| formula | density [g/cm³], measured |
|---|---|
| H2O (ice XVI (cubic)) | 0.81 |
| SiO2 (amorphous, silica glass, transparent silica glass) | 2.203 |